Values from experiment

| compound | smallest direct gap [eV], measured |
|---|---|
| CdIn2S4 (photovoltaic effect, 300 K) | 2.5 |
| InS (β, orthorhombic) | 2.6 |
| GaS (E0 reflection peak at zone centre, possibly excitonic, same for both polarizations, reflection peak, 298 K) | 2.8 |
| Al0.58Ga0.42As (film, band-edge photoluminescence peak energy, composition by AES, photoluminescence, 296 K) | 2.2 |
| AlAs (F-43m, zincblende, excitonic gap, high impurity content, photoluminescence, 300 K) | 3.0 |
| GaP (F-43m, zincblende, 77 K) | 2.9 |
| CdIn2Se4 (P-42m, α, thermoreflectance) | 1.6 |
| GaP (300 K) | 2.6 |
| Sb2Se3 (orthorhombic, 298 K) | 1.2 |
| PbSe (Fm-3m, rocksalt, direct, 300 K) | 0.3 |
| AlAs (300 K) | 3.1 |
| ZnIn2Te4 (unpolarized, reflection, 300 K) | 1.9 |
| BaTiO3 (tetragonal, from k^2 extrapolation, optical absorption edge, 298 K) | 3.0 |
| Ga2Se3 (α, sphalerite) | 2.1 |
| AlP (F-43m, zincblende, at zone centre, extrapolated to 0 K, 0 K) | 3.6 |
| CdO (9.1e+18 carriers per cm³, degenerate n-type, photocurrent quantum efficiency) | 2.2 |
| Cu2ZnSiS4 (Pmn21, wurtz-stannite, E parallel to c, extrapolated to 0 K, piezoreflectance, 0 K) | 3.5 |
| C (diamond, reflectance, 133 K) | 7.1 |
| Mg2Si (antifluorite, E0 transition at k = 0, tentative assignment, electroreflectance) | 2.3 |
| Ag0.8In1.2Te2.2 (298 K) | 1.0 |
| Fe2O3 (R-3c, film, hematite, pyrolysis film, optical absorption) | 2.1 |
| LiNbO3 (optical absorption) | 3.8 |